Sr2NaNb5O15 (tetragonal tungsten bronze) | experimental | density 5 g/cm³
NdBr3 (given as specific gravity) | experimental | density 5.35 g/cm³
Co (Fm-3m, fcc (A1), 293 K) | experimental | density 8.65 g/cm³
Al(H2PO4)3 (hexagonal, anhydrous) | experimental | density 2.19 g/cm³
Mn2GeS4 (orthorhombic, calculated from X-ray cell) | experimental | density 3.59 g/cm³
NiTi (martensite, typical value for wire) | experimental | density 6.45 g/cm³
Au2Bi (Fd-3m, maldonite, calculated from X-ray cell) | experimental | density 15.7 g/cm³
Bi2S3 | experimental | density 6.73 g/cm³
Fe(UO2)2(PO4)2(H2O)8 (P21/m, bassetite, from X-ray cell) | experimental | density 3.66 g/cm³
Cu2Pb5(SO4)3(CO3)(OH)6 (caledonite, calculated from X-ray cell) | experimental | density 5.69 g/cm³
BiTeBr (experimental density) | experimental | density 6.65 g/cm³
Pt0.747Ir0.253 | experimental | density 21.68 g/cm³
Na5Al3F14 (P4/mnc, chiolite, measured specific gravity) | experimental | density 3 g/cm³
Al2SiO5 (P-1, kyanite) | experimental | density 3.665 g/cm³
NiTi (shape-memory alloy, 55% Ni 45% Ti) | experimental | density 6.5 g/cm³
Ca10(SiO4)3(SO4)3(OH)2 (P21/m, hydroxylellestadite, natural mineral, slightly off ideal composition) | experimental | density 3.01 g/cm³